Laboratory data

Mg (for Ag, in the basal plane, 752 to 913 K) by measurement -> activation energy of diffusion 148.2 kJ/mol
Zn (for In, in the basal plane, 444 to 689 K) by measurement -> activation energy of diffusion 82 kJ/mol
Ni (chemical diffusion, 0-1.5 at% W, for W, 1423 to 1563 K) by measurement -> activation energy of diffusion 321.8 kJ/mol
Cd (hcp, self-diffusion, for Cd, along c) by measurement -> activation energy of diffusion 76 kJ/mol
Ag2S (for Ag, 553 to 673 K) by measurement -> activation energy of diffusion 14.24 kJ/mol
TiAl (P4/mmm, gamma, L1_0, for In, along c) by measurement -> activation energy of diffusion 285 kJ/mol
Al0.9337Mg0.0663 (polycrystal, for Zn, 688 to 848 K) by measurement -> activation energy of diffusion 121.1 kJ/mol
Be (for Be) by measurement -> activation energy of diffusion 161 kJ/mol
Al (0.5 at.% Si, for Si, 740 to 870 K) by measurement -> activation energy of diffusion 128 kJ/mol
Cu6Sn5 (η, tracer, bulk, for Sn) by measurement -> activation energy of diffusion 85.2 kJ/mol
La0.75Ca0.25CrO3 (perovskite, bulk, 50Cr tracer, in air, preliminary, possibly lowered by near-surface defects, for Cr, 1073 to 1273 K) by measurement -> activation energy of diffusion 157 kJ/mol
V (Im-3m, bcc, for V) by measurement -> activation energy of diffusion 317 kJ/mol
W (for H) by measurement -> activation energy of diffusion 39.8 kJ/mol
Nb0.1Ni0.9 (polycrystal, for Ni, 1303 to 1503 K) by measurement -> activation energy of diffusion 280.9 kJ/mol
Ag0.9929Pb0.0071 (polycrystal, for Ag, 973 to 1073 K) by measurement -> activation energy of diffusion 187.1 kJ/mol
Nb (polycrystal, for Mo, 1998 to 2455 K) by measurement -> activation energy of diffusion 511 kJ/mol
Ti (beta, second of two exponential terms, for Mn, 1203 to 1923 K) by measurement -> activation energy of diffusion 243 kJ/mol
Ti (β, chemical interdiffusion, 0-10 at% Zr, for Zr, 1173 to 1573 K) by measurement -> activation energy of diffusion 168 kJ/mol
Zr0.84Al0.16 (interdiffusion, for Al, 1433 to 1573 K) by measurement -> activation energy of diffusion 192.2 kJ/mol
Ta (interstitial solute, for O) by measurement -> activation energy of diffusion 106 kJ/mol
KI (for I, 730 to 950 K) by measurement -> activation energy of diffusion 108 kJ/mol
Fe2Al (A2/B2, approximate composition, for In) by measurement -> activation energy of diffusion 239 kJ/mol
Fe (Fm-3m, γ, approximate value, for C) by measurement -> activation energy of diffusion 140 kJ/mol
Co0.9Mn0.1 (interdiffusion, for Co-Mn, 1133 to 1423 K) by measurement -> activation energy of diffusion 284.2 kJ/mol